Experimental results

As measured, Ni (chemical diffusion, 0-5 at.% W, for W, 1373 to 1573 K) is found to have a diffusion prefactor D0 of 0.86 cm²/s.
As measured, ZnS (for S, 973 to 1163 K) is found to have a diffusion prefactor D0 of 29000 cm²/s.
SiO2 (amorphous, fused silica, for He, 600 to 1300 K) was studied experimentally, and its diffusion prefactor D0 equals 0.0007 cm²/s.
Zn (P63/mmc, hcp, for Zn) was studied experimentally, and its diffusion prefactor D0 equals 0.18 cm²/s.
Sn (for Ag, along [100], 400 to 510 K) was studied experimentally, and its diffusion prefactor D0 equals 0.18 cm²/s.
As measured, Si (diamond, interstitial oxygen, for O) is found to have a diffusion prefactor D0 of 0.13 cm²/s.
Ag (for Zn, 916 to 1197 K) was studied experimentally, and its diffusion prefactor D0 equals 0.54 cm²/s.
As measured, Si (interstitial solute, for Au) is found to have a diffusion prefactor D0 of 0.000244 cm²/s.
As measured, Fe (bcc, for H, 240 to 970 K) is found to have a diffusion prefactor D0 of 0.000335 cm²/s.
As measured, Cr0.84Fe0.16 (polycrystal, for Fe, 1313 to 1673 K) is found to have a diffusion prefactor D0 of 146 cm²/s.
As measured, SiC (P63mc, film, 4H, CVD-grown epitaxial layer, joint fit to C and Si data, for C, 1973 to 2473 K) is found to have a diffusion prefactor D0 of 4.8 cm²/s.
Zr0.995Mn0.005 (polycrystal, for Zr, 1173 to 1473 K) was studied experimentally, and its diffusion prefactor D0 equals 7.1e-05 cm²/s.